{"formula": "Er (conical ferromagnet to antiphase-domain antiferromagnetic order)", "source": "lab-measured", "Curie temperature [K]": 19.5}
{"formula": "Mn0.8Fe0.2B", "source": "lab-measured", "Curie temperature [K]": 740}
{"formula": "YbNiSn (canted ferromagnet)", "source": "lab-measured", "Curie temperature [K]": 5.5}
{"formula": "HoFe10Cr2 (I4/mmm, ThMn12 type)", "source": "lab-measured", "Curie temperature [K]": 485}